Laboratory data

| formula | gap (negative if inverted) [eV], measured |
|---|---|
| HgS (F-43m, zinc blende, 0 K) | -0.2 |